Task: give the experimental result for ReO3 (Pm-3m, cubic D0_9 type).
Answer: density 7.43 g/cm³

Task: give the experimental result for Cu2.67Ba6Bi0.35Sn4S16 (cubic, calculated from X-ray cell).
Answer: density 4.416 g/cm³

Q: What density has been measured for Pr2PdGe6 (C2/m, La2AlGe6 type, X-ray density)?
A: 7.314 g/cm³.

Q: What density has been measured for Na2SO4 (Fddd, thenardite)?
A: 2.698 g/cm³.

Task: give the experimental result for Cu2MnSnSe4 (tetragonal, experimental density).
Answer: density 5.42 g/cm³

Task: give the experimental result for C (Fd-3m, diamond, specific gravity of mineral).
Answer: density 3.52 g/cm³

Q: What density has been measured for BaF2 (Fm-3m, fluorite, 293 K)?
A: 4.884 g/cm³.

Task: give the experimental result for B4C (polycrystal, fully converted fibers, no porosity).
Answer: density 2.51 g/cm³